Values from experiment

Au (Fm-3m, fcc, 293 to 373 K) | measured | linear thermal expansion coefficient 14 10⁻⁶/K
Ni0.437Pd0.563 (well-annealed alloy, 30 wt% Ni, 400 K) | measured | linear thermal expansion coefficient 16 10⁻⁶/K
RbTiOPO4 (orthorhombic, along c) | measured | linear thermal expansion coefficient -4.2 10⁻⁶/K
Sr3V2O8 (in air, 300 to 1273 K) | measured | linear thermal expansion coefficient 14 10⁻⁶/K
Al2SiO5 (andalusite, natural sample, along a, 298 to 1273 K) | measured | linear thermal expansion coefficient 13 10⁻⁶/K
Ni (373 to 673 K) | measured | linear thermal expansion coefficient 16 10⁻⁶/K
CsBSi2O6 (Ia-3d, powder, boropollucite, cubic, 293 to 773 K) | measured | linear thermal expansion coefficient 2 10⁻⁶/K
Ag (1200 K) | measured | linear thermal expansion coefficient 28 10⁻⁶/K
H2O (ice) | measured | linear thermal expansion coefficient 42 10⁻⁶/K
TiN (film, CVD coating) | measured | linear thermal expansion coefficient 9.5 10⁻⁶/K
Sr0.5Sn2(PO4)3 (powder, NZP type, along c, 298 to 1273 K) | measured | linear thermal expansion coefficient 0.5 10⁻⁶/K
Ag (>99% pure) | measured | linear thermal expansion coefficient 19 10⁻⁶/K
Gd3Ga5O12 | measured | linear thermal expansion coefficient 9.5 10⁻⁶/K
Al0.9964Zr0.0036 (polycrystal, rapidly quenched foil, 1.2 wt% Zr, 573 K) | measured | linear thermal expansion coefficient 24 10⁻⁶/K
NaCl (673 K) | measured | linear thermal expansion coefficient 52 10⁻⁶/K
TiO2 (293 to 1273 K) | measured | linear thermal expansion coefficient 8 10⁻⁶/K
ZrO2 (monoclinic, 298 to 773 K) | measured | linear thermal expansion coefficient 6.5 10⁻⁶/K
Nb2AlC (polycrystal, 211 MAX phase) | measured | linear thermal expansion coefficient 8.7 10⁻⁶/K
Yb (α, 298 K) | measured | linear thermal expansion coefficient 25 10⁻⁶/K
Dy (hcp) | measured | linear thermal expansion coefficient 8.6 10⁻⁶/K
Ti2SC | measured | linear thermal expansion coefficient 9.3 10⁻⁶/K
Tl (along c, 100 K) | measured | linear thermal expansion coefficient 29 10⁻⁶/K
V (bcc, 296 to 773 K) | measured | linear thermal expansion coefficient 9.6 10⁻⁶/K
Ta2O5 (read from graph, 773 to 1073 K) | measured | linear thermal expansion coefficient 4 10⁻⁶/K
Yb (fcc, 1000 K) | measured | linear thermal expansion coefficient 34 10⁻⁶/K
NaBrO3 (493 K) | measured | linear thermal expansion coefficient 46 10⁻⁶/K
Cu (oxygen-free, hardened) | measured | linear thermal expansion coefficient 18 10⁻⁶/K
YBa2Cu3O7 (oxygen content 7-x, along a) | measured | linear thermal expansion coefficient 12 10⁻⁶/K
NdBa0.5Sr0.5Co1.8Cu0.2O5.42 (P4/mmm, ceramic, tetragonal double perovskite, mean, in air, 308 to 1173 K) | measured | linear thermal expansion coefficient 21 10⁻⁶/K
CaF2 | measured | linear thermal expansion coefficient 19 10⁻⁶/K
Pb (sand cast, 296 K) | measured | linear thermal expansion coefficient 29 10⁻⁶/K
SiC (ceramic, 255 to 1673 K) | measured | linear thermal expansion coefficient 4.3 10⁻⁶/K